Reported measurements

In the laboratory, DyCo2Ge2 (I4/mmm) shows a Néel temperature of 14 K.